Laboratory data

Mo (initial heat on filament, dissociative, per N2, for N2, 298 K) by measurement -> heat of adsorption 263 kJ/mol
Mo (for O2) by measurement -> heat of adsorption 722 kJ/mol
W (dissociative adsorption, for CO) by measurement -> heat of adsorption 389 kJ/mol
Ni ((100) face, fcc, initial or plateau value at low coverage, for H2) by measurement -> heat of adsorption 95 kJ/mol
SiO2 (powder, isosteric, zero-coverage limit, catalyst powder surface, for CHCl3, 353.7 to 380.1 K) by measurement -> heat of adsorption 29.33 kJ/mol
Ta (initial heat of chemisorption, for C2H4) by measurement -> heat of adsorption 577.1 kJ/mol
Pd (molecular adsorption, for CO, 298 K) by measurement -> heat of adsorption 188.3 kJ/mol
Ni ((111) face, low coverage, for CO) by measurement -> heat of adsorption 111 kJ/mol
Ni ((100) face, initial heat at near-zero coverage, attributed to defect sites, for N2) by measurement -> heat of adsorption 44 kJ/mol
Pd ((100) face, initial heat, vanishing coverage, dissociative, for H2) by measurement -> heat of adsorption 102 kJ/mol
Fe3O4 (film, (111) face, partially dissociated at Fe cation sites, 280 K desorption peak, for H2O) by measurement -> heat of adsorption 93.8 kJ/mol
Fe (initial heat of chemisorption, for CO) by measurement -> heat of adsorption 133.8 kJ/mol
Pd (initial heat, dissociative adsorption as atomic oxygen, for O2) by measurement -> heat of adsorption 230 kJ/mol
MgO (for Kr) by measurement -> heat of adsorption 11.7 kJ/mol
Pt (for Ar) by measurement -> heat of adsorption 13.7 kJ/mol
SiO2 (silicalite (MFI), microporous pure-silica zeolite, zero loading, for O2) by measurement -> heat of adsorption 16.3 kJ/mol
Au (polycrystal, zero coverage limit, for CO, 298 K) by measurement -> heat of adsorption 36 kJ/mol
Zr (polycrystal, zero coverage limit, for CO, 298 K) by measurement -> heat of adsorption 620 kJ/mol
Pd (dissociative adsorption, pure palladium, for H2) by measurement -> heat of adsorption 90 kJ/mol
Ir ((111) face, low coverage, for CO) by measurement -> heat of adsorption 142 kJ/mol
SiO2 (second-law, tracer amounts, for TeCl4) by measurement -> heat of adsorption 57 kJ/mol
W ((111) face, desorption energy at coverage 0.0025, for Xe, 104 K) by measurement -> heat of adsorption 42.8 kJ/mol
Pd ((111) face, for CO) by measurement -> heat of adsorption 142 kJ/mol
Ir ((111) face, fcc, initial (maximum) heat, for Xe, 118 K) by measurement -> heat of adsorption 31.5 kJ/mol